compound	activation energy of diffusion (measured) [eV]
GaAs (for Ag)	2.27
Cu (0-9.25 at% Zn, for Zn, 914 to 1157 K)	1.8213
Ce0.9Gd0.1O1.95 (Fm-3m, fluorite, tracer diffusion, for O)	0.9
UO2.002 (for O, 823 to 1073 K)	2.75
Si (intrinsic diffusivity, for P)	3.66
KCl (saturation range, revised value, for Pb)	0.91
Ge (for Sb)	2.5
InSb (for Zn)	1.35